Experimental results

- Ti2SC (polycrystal): Young's modulus (lab-measured) 291 GPa
- C (Fd-3m, polycrystal, diamond, isotropic aggregate average computed from measured single-crystal constants, 300 K): Young's modulus (lab-measured) 1141 GPa
- Ni (polycrystal, annealed, commercial purity, 298 K): Young's modulus (lab-measured) 207 GPa
- Fe82B18 (amorphous, zero magnetic field, stress relieved at 620 K, 400 K): Young's modulus (lab-measured) 120 GPa
- Pb (Fm-3m, fcc, 293 K): Young's modulus (lab-measured) 14 GPa
- SiC (ceramic, hot pressed): Young's modulus (lab-measured) 414 GPa
- W (bulk form): Young's modulus (lab-measured) 400 GPa
- Si (derived from stiffness constants, along [110]): Young's modulus (lab-measured) 168 GPa
- SiO2 (amorphous, film, LTO deposited oxide on Si, possibly densified by indentation, 298 K): Young's modulus (lab-measured) 83 GPa
- Si3N4 (ceramic, hot pressed, porosity below 1%, 298 K): Young's modulus (lab-measured) 250 GPa
- Mo (sample density 10.09 g/cm3): Young's modulus (lab-measured) 294 GPa
- Al (typical textbook value): Young's modulus (lab-measured) 70 GPa
- TiC: Young's modulus (lab-measured) 422 GPa
- SiC (ceramic, density 3.1 g/cm3): Young's modulus (lab-measured) 410 GPa
- Cu (fcc, derived from single-crystal elastic constants, along [210]): Young's modulus (lab-measured) 97 GPa
- Al2O3 (ceramic, 99.9% pure): Young's modulus (lab-measured) 385 GPa
- Al2O3 (R-3c, ceramic, α (corundum), flexural modulus, 99% Al2O3 ceramic, 298 K): Young's modulus (lab-measured) 370 GPa
- Fe (under axial tension): Young's modulus (lab-measured) 196 GPa
- Ce (γ (fcc), 300 K): Young's modulus (lab-measured) 33.6 GPa
- Cu (Fm-3m, fcc, Hill average from measured single-crystal constants, 4.2 K): Young's modulus (lab-measured) 137.8 GPa
- Mo (1273 K): Young's modulus (lab-measured) 270 GPa
- Ta (bcc, average): Young's modulus (lab-measured) 186 GPa
- Cd (hcp): Young's modulus (lab-measured) 64 GPa
- Pd: Young's modulus (lab-measured) 121.6 GPa
- Ta2O5 (film, e-beam deposited on Co-Cr substrate): Young's modulus (lab-measured) 119 GPa
- BeO (ceramic): Young's modulus (lab-measured) 353 GPa
- SiO2 (coesite, isotropic aggregate average from single-crystal elastic constants, 298 K): Young's modulus (lab-measured) 157.06 GPa
- BeO (ceramic, 99.5% purity substrate): Young's modulus (lab-measured) 351 GPa
- Au (polycrystal): Young's modulus (lab-measured) 79.43 GPa
- Ca3Co4O9 (polycrystal, hot-pressed): Young's modulus (lab-measured) 56 GPa
- B4C (whisker): Young's modulus (lab-measured) 482.6 GPa
- SiO2 (amorphous, film, TEOS oxide, simulation input): Young's modulus (lab-measured) 59 GPa